Laboratory data

- BrF2SbF6 (orthorhombic, X-ray density): density (measured) 3.65 g/cm³
- Pt (Fm-3m, fcc, calculated from lattice constant): density (measured) 21.447 g/cm³
- AgCuSe (orthorhombic, phase coexisting with Cu2Se in Ag0.4Cu1.6Se crystal, 523 K): density (measured) 7.822 g/cm³
- HAl(UO2)4(PO4)4(H2O)16 (I4/mmm, sabugalite): density (measured) 3.2 g/cm³
- MgCa4Al4(PO4)6(OH)4(H2O)12 (montgomeryite, monoclinic): density (measured) 2.53 g/cm³
- Co3O4 (288 to 298 K): density (measured) 6.07 g/cm³
- Pd2SnCu (Pmmm, cabriite): density (measured) 11.1 g/cm³
- Na2HgSn2Se6 (tetragonal): density (measured) 5.098 g/cm³
- Si (one value listed for both Si and polysilicon): density (measured) 2.3 g/cm³
- Bi2Te2S (R-3m, tetradymite, natural mineral): density (measured) 7.332 g/cm³
- Ba2Fe30O46 (X-type hexagonal ferrite): density (measured) 5.29 g/cm³
- CaDy2Te4 (rhombohedral): density (measured) 6.08 g/cm³
- Pt12Si5 (I4/m, β, Ni12P5 type): density (measured) 16.11 g/cm³
- Li2O (Fm-3m, CaF2 type): density (measured) 2.013 g/cm³
- KH3(SeO3)2 (Pbcn, I, 298 K): density (measured) 3.01 g/cm³
- Fe2.22Mg0.60Ca0.09Mn0.09Al2Si3O12 (garnet, 298 K): density (measured) 4.16 g/cm³
- BiB3O6: density (measured) 5.01 g/cm³
- Mg3Sb2 (P-3m1, α): density (measured) 4.088 g/cm³
- Ca10(PO4)6F2 (P63/m, fluorapatite, calculated from the unit cell): density (measured) 3.199 g/cm³
- VOCl2 (orthorhombic): density (measured) 2.99 g/cm³
- C (hexagonal diamond, theoretical density from lattice): density (measured) 3.51 g/cm³
- Cr(NH3)6HgCl5 (Fd-3c): density (measured) 2.44 g/cm³
- KCo(H2O)2BP2O8(H2O)0.48 (hexagonal, calculated from X-ray cell): density (measured) 2.787 g/cm³
- Cu (film, electrodeposited, at least 99.9% Cu): density (measured) 8.92 g/cm³